Reported measurements

| composition | Curie temperature [°C], measured |
|---|---|
| Ni0.9887Cr0.0113 (polycrystal) | 302 |
| MnBi (pyrrhotite type) | 360 |